Experimental results

Researchers measured GdCo3H2 (R-3m, powder, PuNi3 type) and found that its unit cell is a = 5.011 Å, c = 27.2 Å. Researchers measured ZnFe2O4 (zinc ferrite) and found that its unit cell is a = 8.422 Å. Researchers measured Si3N4 (β) and found that its unit cell is a = 7.61 Å, c = 2.92 Å. When C (Fd-3m, diamond) is measured, the unit cell is a = 3.6 Å. When Co2TiSn (Fm-3m, L2_1) is measured, the unit cell is a = 6.077 Å. When LuLiO2 (I41/amd, α-RELiO2 (α-FeLiO2 type)) is measured, the unit cell is a = 4.37 Å, c = 9.995 Å. Researchers measured ZnP2 (monoclinic (black)) and found that its unit cell is a = 8.86 Å, b = 7.3 Å, c = 7.57 Å. When FeS (F-43m, sphalerite-type, Fe-rich Fe1+xS, x = 0.03-0.10) is measured, the unit cell is a = 5.425 Å. Researchers measured VSe2 (P-3m1, C6) and found that its unit cell is a = 3.356 Å, c = 6.15 Å. When CdO (cubic) is measured, the unit cell is a = 4.69 Å. Researchers measured TaN (P-6m2, WC type, prepared at high pressure) and found that its unit cell is c = 2.88 Å. Researchers measured Sm2(SO4)3 (monoclinic, B2/b setting, unique axis c) and found that its unit cell is a = 21.61 Å, b = 6.903 Å, c = 6.679 Å. Researchers measured V4O9 (orthorhombic superstructure of oxygen-deficient V2O5) and found that its unit cell is a = 8.235 Å, b = 10.32 Å, c = 16.47 Å. Researchers measured MnWO4 (powder, NiWO4 type) and found that its unit cell is b = 5.769 Å. When NbO2 (I41/a, low-temperature tetragonal) is measured, the unit cell is c = 5.981 Å. When CsHgBr3 (Pm-3m, perovskite) is measured, the unit cell is a = 5.77 Å. Researchers measured BeO (high-temperature tetragonal, rutile-related, 2373 K) and found that its unit cell is a = 4.75 Å, c = 2.74 Å. When LaPaO4 (Fm-3m, fluorite type) is measured, the unit cell is a = 5.525 Å. When Mg2Al4Si5O18 (P6/mcc, polycrystal, hexagonal cordierite, crystallized from glass, 298 K) is measured, the unit cell is a = 9.784 Å, c = 9.349 Å. Researchers measured Ni3Sn (P63/mmc, DO19) and found that its unit cell is a = 5.29 Å, c = 4.24 Å. Researchers measured Na2SO4(H2O)10 (P21/c setting) and found that its unit cell is a = 11.52 Å, b = 10.344 Å, c = 12.84 Å. Researchers measured Gd1.01S0.95 and found that its unit cell is a = 5.551 Å. Researchers measured KDyO2 (R-3m, powder, α-NaFeO2 type) and found that its unit cell is a = 3.47 Å, c = 18.57 Å. Researchers measured Gd3Ga5O12 (Ia-3d, garnet, high-purity stoichiometric) and found that its unit cell is a = 12.376 Å. When (YS)1.23NbS2 (misfit layer, YS layer subcell, misfit direction) is measured, the unit cell is a = 5.393 Å. Researchers measured W2C (β'-W2C, orthorhombic) and found that its unit cell is a = 4.728 Å, b = 6.009 Å, c = 5.193 Å. Researchers measured LiAlO2 (I4132, ε) and found that its unit cell is a = 12.65 Å. When Mn0.96Pt1.04 (P4/mmm, CuAuI type, face-centred tetragonal cell, 298 K) is measured, the unit cell is a = 3.99 Å, c = 3.67 Å. Researchers measured PrScO3 (GdFeO3 type) and found that its unit cell is a = 5.615 Å, b = 5.776 Å, c = 8.027 Å. Researchers measured Sb2O3 (Fd-3m, senarmontite) and found that its unit cell is a = 11.14 Å. When Cu3(OH)2(CO3)2 (azurite, monoclinic) is measured, the unit cell is a = 5.008 Å, b = 5.844 Å, c = 10.336 Å. When Al11Co4 (monoclinic Al11Co4) is measured, the unit cell is a = 24.661 Å, b = 4.056 Å, c = 7.569 Å.